- GaN (P63mc, wurtzite, 298 K): elastic constant C44 (lab-measured) 90 GPa
- CeIrIn5 (tetragonal, 295 K): elastic constant C44 (lab-measured) 46.2 GPa
- ZrC (Fm-3m, rock salt): elastic constant C44 (lab-measured) 159 GPa
- PbMoO4 (I41/a, 298 K): elastic constant C44 (lab-measured) 26.7 GPa
- RbI (120 K): elastic constant C44 (lab-measured) 2.87 GPa
- MgSiO3 (perovskite, adiabatic, 298 K): elastic constant C44 (lab-measured) 204 GPa
- Be (75 K): elastic constant C44 (lab-measured) 166.2 GPa
- PbSe (cubic, 77.4 K): elastic constant C44 (lab-measured) 16.95 GPa
- MgO (Fm-3m, periclase): elastic constant C44 (lab-measured) 156.2 GPa
- W (Im-3m, bcc): elastic constant C44 (lab-measured) 157 GPa
- NaClO3 (cubic): elastic constant C44 (lab-measured) 12 GPa
- FeCl3C6.87 (stage 1 graphite intercalation compound, from HOPG): elastic constant C44 (lab-measured) 1.5 GPa
- Be3Al2Si6O18 (beryl, 298 K): elastic constant C44 (lab-measured) 65.3 GPa
- CsBr (4.2 K): elastic constant C44 (lab-measured) 10.02 GPa
- Cu0.52Zn0.48 (β): elastic constant C44 (lab-measured) 82.4 GPa
- GaAs (cubic, 298 K): elastic constant C44 (lab-measured) 59.4 GPa
- MnF2 (200 K): elastic constant C44 (lab-measured) 32.01 GPa
- GaSb: elastic constant C44 (lab-measured) 43 GPa
- C (fcc-based): elastic constant C44 (lab-measured) 576 GPa
- Ag (Fm-3m, A1, adiabatic, 77 K): elastic constant C44 (lab-measured) 50.2 GPa
- LuNi2B2C (77 K): elastic constant C44 (lab-measured) 59.7 GPa
- NaAlSi3O8 (low albite, x2 parallel to b, x1 perpendicular to b and c): elastic constant C44 (lab-measured) 24.9 GPa
- NaCl (Fm-3m, rocksalt, adiabatic, 200 K): elastic constant C44 (lab-measured) 13.01 GPa
- AgBr (Fm-3m, NaCl type, 300 K): elastic constant C44 (lab-measured) 7.24 GPa
- KB5O8(H2O)4 (293 K): elastic constant C44 (lab-measured) 16.4 GPa
- CaCO3 (R-3c, calcite, 300 K): elastic constant C44 (lab-measured) 32.69 GPa
- W (Im-3m, bcc, 298 K): elastic constant C44 (lab-measured) 151 GPa
- KY(WO4)2 (dielectric axes frame, X=Nm, Y=Ng, Z=Np): elastic constant C44 (lab-measured) 61.9 GPa
- Be3Al2Si6O18 (beryl, 298 K): elastic constant C44 (lab-measured) 66.1 GPa
- Ge (cubic, adiabatic, 298 K): elastic constant C44 (lab-measured) 67 GPa
- RbF (Fm-3m, NaCl type, 298 K): elastic constant C44 (lab-measured) 9.3 GPa
- Ni2MnGa (Fm-3m, L2_1): elastic constant C44 (lab-measured) 103 GPa